Experimental results

Task: give the experimental result for Cu (commercial-purity copper C11000, 298 K).
Answer: heat capacity 24.5 J/(mol K)

Q: What heat capacity has been measured for AgBr (Fm-3m, rock salt, 300 K)?
A: 52.52 J/(mol K).